PbS | experimental | elastic constant C11 111 GPa
Na0.71Ca0.29Al1.29Si2.71O8 (plagioclase) | experimental | elastic constant C11 84.5 GPa
CdSe (hexagonal, 298 K) | experimental | elastic constant C11 70.46 GPa
Be (hcp) | experimental | elastic constant C11 292.3 GPa
GaS (P63/mmc, β) | experimental | elastic constant C11 155 GPa
Na (Im-3m, bcc, adiabatic, 299 K) | experimental | elastic constant C11 7.69 GPa
C (Fd-3m, diamond, 298 K) | experimental | elastic constant C11 1079 GPa
Ca5(PO4)3F (fluorapatite, natural Durango crystal, adiabatic, 298 K) | experimental | elastic constant C11 150.5 GPa
MgO (1800 K) | experimental | elastic constant C11 208.2 GPa
KBr (293 K) | experimental | elastic constant C11 34.2 GPa
Fe2.22Mg0.60Ca0.09Mn0.09Al2Si3O12 (garnet, 298 K) | experimental | elastic constant C11 306.2 GPa
PbMoO4 (wulfenite, 298 K) | experimental | elastic constant C11 108 GPa
TlBr (240 K) | experimental | elastic constant C11 38.89 GPa
Sc (hcp, 298 K) | experimental | elastic constant C11 99.3 GPa
CsI (300 K) | experimental | elastic constant C11 24.6 GPa
Fe (bcc, 520 K) | experimental | elastic constant C11 230 GPa